composition, source, refractive index
"Na2CaSi20Al4O48(H2O)14 (at 589 nm, mordenite, least principal value)", experimental, 1.5
KHSi2O5, experimental, 1.5
"(NH4)2MoO3F2 (at 589 nm, middle principal value)", experimental, 1.7
"SiO2 (quartz, average over directions, visible light)", experimental, 1.6
"SrF2 (at 589 nm, cation coordination 9, mean if anisotropic)", experimental, 1.5
"BeAlSiO4(OH) (at 589 nm, euclase, middle principal value)", experimental, 1.7
Ge (at 124 nm), experimental, 0.88
"KHSO4 (Pbca, at 550 nm, mercallite, greatest principal value)", experimental, 1.5
"AlN (film, at 300 nm, PCVD film)", experimental, 2.3
"Mn4Be3Si3O12S (at 589 nm, helvite)", experimental, 1.7
"KI (at 589 nm, cubic)", experimental, 1.7
"LiAlSiO4 (R-3, at 589 nm, eucryptite, along c)", experimental, 1.6